{"formula": "Al (heat of sublimation at 0 K, 0 K)", "source": "lab-measured", "cohesive energy [kcal/mol]": 77.1}
{"formula": "Mg (atomization enthalpy at 298.15 K, 298.15 K)", "source": "lab-measured", "cohesive energy [kcal/mol]": 35.6}
{"formula": "In (heat of atomization at 300 K, 300 K)", "source": "lab-measured", "cohesive energy [kcal/mol]": 58}
{"formula": "Ni (enthalpy of atomisation at 298 K, 298 K)", "source": "lab-measured", "cohesive energy [kcal/mol]": 102.9}
{"formula": "Re (heat of atomization at 298 K, 298 K)", "source": "lab-measured", "cohesive energy [kcal/mol]": 187}
{"formula": "Nb (heat of sublimation at 25 C, 298 K)", "source": "lab-measured", "cohesive energy [kcal/mol]": 173}
{"formula": "Os (enthalpy of atomisation at 298 K, 298.15 K)", "source": "lab-measured", "cohesive energy [kcal/mol]": 189}
{"formula": "Cr (enthalpy of atomization at 300 K, 300 K)", "source": "lab-measured", "cohesive energy [kcal/mol]": 95}
{"formula": "Mg (heat of sublimation at 25 C, 298 K)", "source": "lab-measured", "cohesive energy [kcal/mol]": 35}
{"formula": "Dy (P63/mmc, hcp, heat of sublimation at 25 C, 298 K)", "source": "lab-measured", "cohesive energy [kcal/mol]": 70.038}
{"formula": "S (heat of sublimation)", "source": "lab-measured", "cohesive energy [kcal/mol]": 66.4}
{"formula": "Pb (sublimation enthalpy at 298 K, 298 K)", "source": "lab-measured", "cohesive energy [kcal/mol]": 46.9}
{"formula": "Bi (α (rhombohedral), enthalpy of atomization, 298 K)", "source": "lab-measured", "cohesive energy [kcal/mol]": 49.5}
{"formula": "K", "source": "lab-measured", "cohesive energy [kcal/mol]": 21.4}
{"formula": "Al (enthalpy of sublimation)", "source": "lab-measured", "cohesive energy [kcal/mol]": 77.5}
{"formula": "Os (enthalpy of atomization at 298 K, 298 K)", "source": "lab-measured", "cohesive energy [kcal/mol]": 188}
{"formula": "Li (298 K)", "source": "lab-measured", "cohesive energy [kcal/mol]": 39}
{"formula": "As (rhombohedral, sublimation enthalpy to monatomic gas, 298.15 K)", "source": "lab-measured", "cohesive energy [kcal/mol]": 72.12}
{"formula": "Cd (heat of atomisation at 298 K, 298 K)", "source": "lab-measured", "cohesive energy [kcal/mol]": 26.72}
{"formula": "CoSi2 (latent heat of sublimation)", "source": "lab-measured", "cohesive energy [kcal/mol]": 341.1}
{"formula": "Na (sublimation enthalpy)", "source": "lab-measured", "cohesive energy [kcal/mol]": 25.71}
{"formula": "S (enthalpy of atomization at 300 K, 300 K)", "source": "lab-measured", "cohesive energy [kcal/mol]": 66}
{"formula": "Tl (P63/mmc, hcp, latent heat of sublimation)", "source": "lab-measured", "cohesive energy [kcal/mol]": 43}
{"formula": "Te (enthalpy of atomization from standard state, 298 K)", "source": "lab-measured", "cohesive energy [kcal/mol]": 47.6}
{"formula": "AlSb", "source": "lab-measured", "cohesive energy [kcal/mol]": 160}
{"formula": "Y", "source": "lab-measured", "cohesive energy [kcal/mol]": 97.6}
{"formula": "Cs (heat of sublimation, 298 K)", "source": "lab-measured", "cohesive energy [kcal/mol]": 18.8}
{"formula": "Pb (fcc, sublimation enthalpy to monatomic gas, 298.15 K)", "source": "lab-measured", "cohesive energy [kcal/mol]": 46.75}
{"formula": "Cd (enthalpy of atomisation at 298 K, 298 K)", "source": "lab-measured", "cohesive energy [kcal/mol]": 26.75}
{"formula": "Na (enthalpy of atomisation at 298.15 K, 298.15 K)", "source": "lab-measured", "cohesive energy [kcal/mol]": 25.857}
{"formula": "Dy (enthalpy of atomization at 298 K, 298 K)", "source": "lab-measured", "cohesive energy [kcal/mol]": 71}
{"formula": "TiB2 (298 K)", "source": "lab-measured", "cohesive energy [kcal/mol]": 435}